composition & method & density [g/cm³] \\
\hline
(NH4)2Ca(B4O5(OH)4)2(H2O)8 (P212121, calculated from X-ray cell) & experiment & 1.7 \\